Reported measurements

Na2NiAlF7 (powder, for Ni) | experimental | effective paramagnetic moment 3.1 μB